Reported measurements

As measured, Cu2ZnSnS4 (film, co-evaporated, Cu/(Zn+Sn)=0.90, Zn/Sn=1.0) is found to have a unit cell of a = 5.431 Å, c = 10.84 Å.
NpAl4 (body-centred orthorhombic, UAl4 type) was studied experimentally, and its unit cell equals a = 4.42 Å, b = 6.26 Å, c = 13.71 Å.
Ti2S3 (P63mc, 4-layer polytype) was studied experimentally, and its unit cell equals a = 3.42 Å.
As measured, KBiGeS4 (monoclinic) is found to have a unit cell of a = 6.598 Å, b = 6.815 Å, c = 17.284 Å.
Y3Fe62B14 (Im-3m, 298 K) was studied experimentally, and its unit cell equals a = 12.357 Å.
Pd3Sn (cubic (fcc)) was studied experimentally, and its unit cell equals a = 3.97 Å.
As measured, Ga2Se3 (F-43m, α, disordered-vacancy zincblende type) is found to have a unit cell of a = 5.418 Å.
As measured, BN (cubic) is found to have a unit cell of a = 3.6 Å.
Am (P63/mmc, dhcp, 298 K) was studied experimentally, and its unit cell equals a = 3.47 Å, c = 11.24 Å.
ZrSi (orthorhombic) was studied experimentally, and its unit cell equals c = 5.302 Å.
CdCr2Se4 (Fd-3m, spinel, 298 K) was studied experimentally, and its unit cell equals a = 10.75 Å.
CuCdGaTe3 (F-43m, sphalerite) was studied experimentally, and its unit cell equals a = 6.23 Å.